formula & method & melting point [K] \\
\hline
WOF4 & experiment & 377.8 \\
Tl (cubic) & experiment & 576.8 \\
InSb (F-43m, zincblende) & experiment & 802 \\
RhSi & experiment & 1723 \\
Cr (bcc) & experiment & 2180 \\
Y2O3 & experiment & 2650 \\
PS(NCO)3 & experiment & 281.8 \\
Na3(OH)2(NO3) & experiment & 543 \\
CaCl2(H2O)6 (stable crystal form) & experiment & 302 \\
GdF3 & experiment & 1501 \\
Cu2GeSe3 (melting or peritectic decomposition) & experiment & 1043 \\
DyCl3 (AlCl3 type) & experiment & 924 \\